For SrMg3SiN4, $E_g$ = 3.9 eV. The forbidden gap of SrBi2O6 is 1.93 eV.